Experimental results

composition, source, unit cell
"Y0.92Er0.08BO3 (vaterite-type, low-temperature, 11B-enriched)", measured, "a = 11.314 Å, b = 6.54 Å, c = 9.55 Å"
Ca0.835Mg0.67Al10.33O17 (β''-Al2O3), measured, "a = 5.613 Å, c = 33.27 Å"
Sr8Ge2Bi8Se24 (orthorhombic), measured, "a = 12.804 Å, b = 29.016 Å, c = 12.819 Å"
TlI (TlI type (B33)), measured, "a = 5.24 Å, b = 4.57 Å, c = 12.92 Å"
FeOOH (δ), measured, "a = 2.94 Å, c = 4.51 Å"
"NbSn2 (δ, orthorhombic)", measured, "a = 5.65 Å, b = 9.85 Å, c = 19.2 Å"
Mg2SiO4 (olivine), measured, "a = 10.2 Å, b = 5.99 Å, c = 4.76 Å"
In (tetragonal), measured, a = 4.58 Å
UO2 (face-centred cubic), measured, a = 5.467 Å
CaBi2O4 (powder), measured, "a = 16.614 Å, b = 11.578 Å, c = 13.992 Å"
"La3Ga5SiO14 (P321, Ca-gallogermanate type, lattice repeat given as Cr-Cr distance on 1a sites, trace Cr-doped)", measured, "a = 8.168 Å, c = 5.095 Å"
"Fe9S10 (5C pyrrhotite, hexagonal)", measured, "a = 6.88 Å, c = 28.7 Å"